Values from experiment

composition, source, Debye temperature [K]
"MoS2 (Debye fit near T = 0.3 theta, calorimetric)", measured, 290